As measured, BaZrO3 (mean value) is found to have a linear thermal expansion coefficient of 7.9 10⁻⁶/K.
SiO2 (polycrystal, low quartz, 273 to 833 K) was studied experimentally, and its linear thermal expansion coefficient equals 18.6 10⁻⁶/K.
FeS2 (Pa-3, pyrite, 214.8 K) was studied experimentally, and its linear thermal expansion coefficient equals 7.09 10⁻⁶/K.
As measured, UO2 (on heating, 300 to 673 K) is found to have a linear thermal expansion coefficient of 9.07 10⁻⁶/K.